Reported measurements

- Sr2IrO4 (weak ferromagnetic net moment from canted spins): saturation moment per atom (experimental) 0.02 μB
- YFe2: saturation moment per atom (experimental) 0.97 μB
- Sc3In (hexagonal): saturation moment per atom (experimental) 0.045 μB
- Co0.983W0.017 (5 wt% W, extrapolated to 0 K from 23 C, 0 K): saturation moment per atom (experimental) 1.6 μB